Reported measurements

composition	refractive index (experimental)
Pb3(PO4)2 (at 589 nm, hexagonal, single value for anisotropic crystal)	1.95
LiNbO3 (at 632.8 nm, epitaxial sputtered film on C-plane sapphire)	2.32
Al2O3 (at 589 nm, corundum, ruby, Cr-doped, least principal value)	1.764
ZnSe (polycrystal, at 10000 nm)	2.407
AlSb (at 1100 nm, 300 K)	3.445
Ca3Fe4(OH)6(H2O)3(AsO4)4 (C2/c, at 589 nm, arseniosiderite, least principal value)	1.815
CaSO4(H2O)0.5 (at 589 nm, hemihydrate, least principal value)	1.559
Ca2Cu(UO2)(CO3)4(H2O)6 (P21, at 589 nm, voglite, least principal value)	1.541
Al6Si2O13 (Pbam, at 589 nm, mullite, free of Fe2O3 and TiO2, middle principal value)	1.644
As8S9 (C2/c, at 589 nm, alacranite, greatest principal value)	2.52
TiO2 (Pbca, at 436 nm, brookite, middle principal value, 298 K)	2.7837
LiNbO3 (at 1064.2 nm, doped with 5 mol% MgO, Li/Nb = 0.97, along c)	2.1463
Y3Al5O12 (Ia-3d, at 1064 nm, garnet, 298 K)	1.8169
SrHAsO4 (at 589 nm, greatest principal value)	1.67
NaI (at 410 nm, Tl-doped scintillator)	1.8
Na2Al2Si3O10(H2O)2 (Fdd2, at 589 nm, natrolite, greatest principal value)	1.4911
NaCa3(UO2)(CO3)3(SO4)F(H2O)10 (Cmmm, at 589 nm, schröckingerite, natural, Utah, least principal value)	1.49
AgBr (at 550 nm)	2.27
CaSiO3 (at 589 nm, wollastonite-Tc (triclinic), greatest principal value)	1.632
SiC (at 589 nm, hexagonal, greatest principal value)	2.691
TiO2 (P42/mnm, at 1530 nm, rutile, fully oxidized, along c)	2.709
Ca4Al8Si16O48(H2O)14 (at 589 nm, leonhardite, natural mineral, minor Na and K, middle principal value)	1.516
Si (Fd-3m, at 11040 nm, diamond, 299 K)	3.4176
TlNO3 (at 589 nm, orthorhombic, least principal value)	1.817